LiF (Fm-3m, NaCl structure, at 1 kHz, 300 K) by measurement -> static permittivity 9